[measured] Mo0.6Nb0.4 (chemical interdiffusion, for Mo, 1673 to 2648 K): activation energy of diffusion = 410.7 kJ/mol
[measured] Ta (D/Ta = 0.038, for D): activation energy of diffusion = 15.44 kJ/mol
[measured] Ag0.17Au0.83 (for Au, 903 to 1283 K): activation energy of diffusion = 180.2 kJ/mol
[measured] Fe (bcc, for C): activation energy of diffusion = 80.15 kJ/mol
[measured] Cu (interdiffusion, dilute limit, for In, 949 to 1119 K): activation energy of diffusion = 189 kJ/mol
[measured] Fe (polycrystal, α, from Snoek relaxation peak, for N, 300 K): activation energy of diffusion = 78.8 kJ/mol
[measured] Pr (for Cu, 1090 to 1190 K): activation energy of diffusion = 74.5 kJ/mol
[measured] Fe (Fm-3m, γ, for W): activation energy of diffusion = 261.5 kJ/mol
[measured] Ni0.93Sn0.07 (polycrystal, chemical interdiffusion, for Sn, 1223 to 1473 K): activation energy of diffusion = 250 kJ/mol
[measured] Fe0.785V0.215 (polycrystal, 20.0 wt% V, for V, 1233 to 1466 K): activation energy of diffusion = 255 kJ/mol
[measured] ZrO2 (for O, 873 to 1273 K): activation energy of diffusion = 189.4 kJ/mol
[measured] Ni (for Ag, 1297 to 1693 K): activation energy of diffusion = 279.4 kJ/mol